- CdGaF5(H2O)7 (P-1, triclinic, for Ga-O): bond length (measured) 2 Å
- La0.95Al0.05FeO3 (orthorhombic perovskite, Fe-O1 bond, for Fe-O): bond length (measured) 1.9914 Å